Laboratory data

Ga (orthorhombic, solid, near melting point, 302.75 K) was studied experimentally, and its density equals 5.904 g/cm³.